Experimental results

Measurements on Na2K3Cl5 (at 589 nm, NaCl-KCl solid solution) yield a refractive index of 1.5085.